Task: give the experimental result for CdS (approximate, 300 K).
Answer: thermal conductivity 20 W/(m K)

Q: What thermal conductivity has been measured for Al6Si2O13 (ceramic, mullite, corrected to zero porosity, 1273 K)?
A: 3.83 W/(m K).